Values from experiment

compound & method & unit cell \\
\hline
Mg2Zn11 (Pm-3, D8c) & experiment & a = 8.552 Å \\